Experimental results

| composition | piezoelectric coefficient d33 [pC/N], measured |
|---|---|
| BaTiO3 (tetragonal, poled, 293 K) | 190 |
| ZnO (film, c-axis oriented sputtered film, 300 K) | 14.4 |
| CaBi4Ti4O15 (ceramic, Aurivillius bismuth-layered, textured by templated grain growth) | 45 |
| Bi0.5Na0.5TiO3 (ceramic, 298 K) | 57 |
| K0.5Na0.5NbO3 (ceramic, approximate, converse effect at 2 Hz, matrix surrounding crystal) | 80 |
| Pr2Ti2O7 (ceramic, perovskite-layered, textured 87%, spark plasma sintered) | 0.5 |
| PbTiO3 (ceramic) | 60 |
| Ba0.97Ca0.03Ti0.9995Mn0.0005O3 (ceramic, 3 at.% Li-doped, 96.9% dense) | 234 |
| Ba0.9Ca0.1Ti0.85Zr0.15O3 (ceramic) | 572 |
| K0.5Na0.5NbO3 (ceramic, hot-pressed, density 4.46 g/cm3) | 160 |
| Na0.45Bi0.475K0.025Ba0.05TiO3 (ceramic, poled ceramic, 298 K) | 213 |
| Ca0.95Sm0.05Bi2Nb2O9 (ceramic, Aurivillius, textured 88%, TGG) | 23 |
| PbTiO3 (tetragonal 4mm, approximate, intrinsic effect) | 120 |
| PbMg0.1333Nb0.2667Zr0.25Ti0.35O3 (ceramic, Mn-doped, <001> textured 93%, contains 3% BaTiO3 templates) | 720 |
| Bi0.34Pb0.66Sc0.34Ti0.66O3 (tetragonal perovskite, [001] poled, along [001]) | 200 |
| PbZr0.52Ti0.48O3 (film, effective, unpoled sol-gel film on Pt/Si, maximum at 4 V dc bias, along c) | 105 |
| Pb(Zn0.3017Nb0.6033Ti0.095)O3 (poled along the measured direction, at morphotropic phase boundary, along [001]) | 1600 |
| PbNb2O6 (thickness mode, approximate) | 85 |
| Li2B4O7 | 19.4 |
| AlN (P63mc, film, wurtzite, effective d33,f of film clamped on substrate, Pt/Si) | 3.4 |
| (Bi0.5Na0.5)0.94Ba0.06TiO3 (ceramic, perovskite, morphotropic phase boundary composition) | 125 |
| BaTiO3 (tetragonal, engineered domains, neutral walls, domain size 14 um, along [111], 298 K) | 289 |
| Bi0.714Ba0.3Fe0.7Ti0.3O3 (ceramic, nominal composition, 2% excess Bi) | 214 |
| BeO (bromellite) | 0.24 |